Experimental results

| composition | core-level binding energy [eV], lab-measured |
|---|---|
| Ir (4f7/2, for Ir) | 60.84 |
| Pa (4p3/2, for Pa) | 1007 |